Values from experiment

formula	defect level above the valence band (experimental) [meV]
CuGaSe2 (acceptor on Se site, for Sb)	60
SiC (P63mc, 6H, acceptor, c-site, for B, 77 K)	723
Hg0.7Cd0.3Te (film, 6e+16 carriers per cm³, acceptor, on Te site, slope over 25-70 K, for As)	4.4
ZnSe (acceptor, substitutional, for P)	400